Measured properties

- Y3NbO7 (cubic): unit cell (experimental) a = 5.25 Å